The conduction band of gadolinium orthosilicate (Gd2SiO5) lies 5.95 eV above its valence band.

The accepted value for the forbidden gap of PbGd2Te4 is 0.46 eV.